Strontium monoxide (SrO) is characterized by an energy gap of around 5.8 eV.

Another example is SrSn(PO4)2, with an energy gap of about 3.76 eV.